V5B6 (orthorhombic, Ammm) | lab-measured | unit cell a = 3.058 Å, b = 21.25 Å, c = 2.974 Å
FeBe2 (P63/mmc, MgZn2 type, 68 at% Be) | lab-measured | unit cell a = 4.223 Å, c = 6.827 Å
GeTe (Fm-3m, rock salt) | lab-measured | unit cell a = 5.996 Å
NaSbF4(OH)2 (J1_12 type) | lab-measured | unit cell a = 5.24 Å, c = 10 Å